Experimental results

[lab-measured] Ca5(PO4)3F (hexagonal): standard entropy = 388 J/(mol K)
[lab-measured] Sn (white, 298 K): standard entropy = 51.08 J/(mol K)
[lab-measured] Al3Ni2 (δ, 298 K): standard entropy = 136.5 J/(mol K)
[lab-measured] Na4P2O7 (rhombic, 298 K): standard entropy = 270 J/(mol K)